Laboratory data

Experiment gives Si (Fd-3m, diamond cubic, from elastic data, elastic) a Debye temperature of 674 K.